Laboratory data

CaAl2Si4O12(H2O)2 (wairakite) by measurement -> density 2.265 g/cm³
XeF4 (monoclinic) by measurement -> density 4.1 g/cm³
Si by measurement -> density 2.325 g/cm³
Al2SiO5 (sillimanite, from specific gravity) by measurement -> density 3.23 g/cm³